BeO (at 590 nm, along c, 295.55 K) | measured | refractive index 1.7342
Mg2P2O7 (at 589 nm, greatest principal value) | measured | refractive index 1.615
BaSO4 (at 589 nm, barite) | measured | refractive index 1.636
Mg2Al4Si5O18 (at 589 nm, cordierite, orthorhombic, middle principal value) | measured | refractive index 1.539
C (Fd-3m, at 250 nm, diamond) | measured | refractive index 2.6333
ZnS (at 500 nm) | measured | refractive index 2.419
InAs (at 400 nm) | measured | refractive index 3.108
CaFe2Si3O9 (at 589 nm, least principal value) | measured | refractive index 1.716